composition & method & reflectance [%] \\
\hline
CuZn (Pm-3m, at 549 nm, zhanghengite) & experiment & 81.1 \\
MnFe2O4 (at 546 nm, jacobsite) & experiment & 19.4 \\